Experiments find that Ra (4d3/2, for Ra) has a core-level binding energy of 636 eV. Experiment gives PtO (Pt 4f7/2, for Pt) a core-level binding energy of 72.5 eV. Experiment gives KOsO3N (3s, charging-corrected, relative to vacuum, for K) a core-level binding energy of 37.7 eV. Experiment gives Te (3p1/2, for Te) a core-level binding energy of 870.8 eV. Experiment gives Pd (4s, for Pd) a core-level binding energy of 87.1 eV. Experiment gives HgO (Hg 5d, first signal, ionization energy corrected for charging, for Hg) a core-level binding energy of 14 eV. Experiment gives K2PdCl4 (3d5/2, for Pd) a core-level binding energy of 338.4 eV. Experiments find that Ru (L2 edge (2p1/2), for Ru) has a core-level binding energy of 2966.9 eV.